Values from experiment

Na2TiF6 (with decomposition and volatilisation) was studied experimentally, and its melting point equals 700 °C. As measured, La2Be2O5 (C2/c, monoclinic) is found to have a melting point of 1361 °C. Pt0.826Rh0.174 (composition converted from wt%) was studied experimentally, and its melting point equals 1850 °C. As measured, Hf (rounded to nearest 10 C) is found to have a melting point of 2230 °C. As measured, ClF2PtF6 is found to have a melting point of 171 °C. Pr(BrO3)3(H2O)9 was studied experimentally, and its melting point equals 58 °C. Cu2HgSnSe4 (tetragonal, congruent) was studied experimentally, and its melting point equals 708 °C. SiO2 (crystalline) was studied experimentally, and its melting point equals 1710 °C. Ga (orthorhombic) was studied experimentally, and its melting point equals 30 °C. Ti3S (tetragonal, incongruent) was studied experimentally, and its melting point equals 1305 °C. CsI (Pm-3m, CsCl structure) was studied experimentally, and its melting point equals 626 °C. As measured, BrF5 (solid) is found to have a melting point of -61 °C.